Laboratory data

Task: give the experimental result for KClO3.
Answer: formation enthalpy -96 kcal/mol

Task: give the experimental result for BaSO4 (298.16 K).
Answer: formation enthalpy -345 kcal/mol

Task: give the experimental result for Ag2Te (SOL-A (low-temperature), 298 K).
Answer: formation enthalpy -8.6 kcal/mol

Task: give the experimental result for BN (hexagonal, 298 K).
Answer: formation enthalpy -61 kcal/mol

Task: give the experimental result for La2(CO3)3 (298 K).
Answer: formation enthalpy -751 kcal/mol

Q: What formation enthalpy has been measured for H2SeO3 (298 K)?
A: -125 kcal/mol.

Task: give the experimental result for VN0.465 (298 K).
Answer: formation enthalpy -32 kcal/mol

Q: What formation enthalpy has been measured for MgSO4 (298 K)?
A: -305 kcal/mol.